ZrO2 (P21/c, baddeleyite, 298 K) by measurement -> density 5.8267 g/cm³
CaWO4 (scheelite, 298 K) by measurement -> density 6.119 g/cm³
Ca3Mn4(OH)6(H2O)3(PO4)4 (C2/c, robertsite) by measurement -> density 3.17 g/cm³
ZnS (CVD, 298 K) by measurement -> density 4.09 g/cm³
Ce7Ni2Si5 (Pnma) by measurement -> density 6.01 g/cm³
K (initial density of shock samples) by measurement -> density 0.86 g/cm³
Be (P63/mmc, α, hcp, 293 K) by measurement -> density 1.839 g/cm³
Eu3S4 (I-43d, Th3P4 type) by measurement -> density 6.27 g/cm³
BaAl3(PO4)2(OH)5(H2O) (R-3m, gorceixite) by measurement -> density 3.323 g/cm³
Co2Si (273 K) by measurement -> density 7.28 g/cm³
PbFe12O19 (P63/mmc, magnetoplumbite (M-type), theoretical density from cell dimensions, 298 K) by measurement -> density 5.68 g/cm³
InTe (layered, solid at the melting point, 969 K) by measurement -> density 5.88 g/cm³
Ca6Si6O17(OH)2 (xonotlite, specific gravity of mineral) by measurement -> density 2.7 g/cm³
K2Ca4Mg(SO4)6(H2O)2 by measurement -> density 2.801 g/cm³
Na4BeAlSi4O12Cl (tugtupite) by measurement -> density 2.28 g/cm³
BaAl2Si2O8 (293 K) by measurement -> density 3.45 g/cm³
NaGe (P21/c, monoclinic) by measurement -> density 3.09 g/cm³
Pt (polycrystal, fine wire) by measurement -> density 21.166 g/cm³
CoS2 (cattierite, X-ray density) by measurement -> density 4.8213 g/cm³
NiAs2 (pararammelsbergite, 300 K) by measurement -> density 7.244 g/cm³
NaCl (crystal at melting point, 1077 K) by measurement -> density 1.904 g/cm³
Fe0.902Ni0.098 (α (bcc)) by measurement -> density 7.88 g/cm³
Li2CaAl4(PO4)4(OH)4 (bertossaite, calculated from X-ray cell) by measurement -> density 3.11 g/cm³
VN (cubic) by measurement -> density 6.11 g/cm³